Experimental results

- CaSm0.5Ta0.5O3 (monoclinic perovskite): unit cell (measured) a = 4.05 Å, b = 4.04 Å, c = 4.05 Å
- LaFeO3 (perovskite): unit cell (measured) a = 3.92 Å
- KAlSi3O8 (high sanidine, monoclinic): unit cell (measured) a = 8.615 Å, b = 13.031 Å, c = 7.177 Å
- Nb3S4 (hexagonal): unit cell (measured) a = 9.583 Å, c = 3.376 Å